Values from experiment

| composition | heat capacity [cal/(mol K)], experimental |
|---|---|
| ThC2 (293 K) | 14 |
| Cr2N (293 K) | 17 |
| Al (average over range, 273 to 303 K) | 5.7 |
| ZrI3 (298 K) | 25 |
| SrCl2(H2O)1 (mean over temperature range, 276 to 365 K) | 29 |
| Na (constant pressure, 293 K) | 6.9 |
| La2(SO4)3 (constant value given for the temperature range, 273 to 373 K) | 67 |
| Zr (α, 298 K) | 6.1 |
| Cr (298.16 K) | 5.5 |
| UB4 (293 K) | 17 |
| NiS (298 K) | 11 |
| V (298 K) | 5.8 |
| K2ZnCl4 (mean over range, 286 to 319 K) | 43 |
| CaO (298 K) | 10 |
| As2Te3 (298 K) | 30 |
| HgO (red, 298 K) | 11 |
| Pb (constant pressure, 293 K) | 6.3 |
| Si (293 K) | 5.1 |
| S (rhombic, 298 K) | 5.5 |
| FeCl2 | 18 |
| MnSO4 (from fit to measurements at 200-600 K, 298.15 K) | 24 |
| VC0.72 (293 K) | 7.2 |
| Mg(OH)2 (brucite, 300 K) | 18 |
| CeO2 (273 to 373 K) | 15 |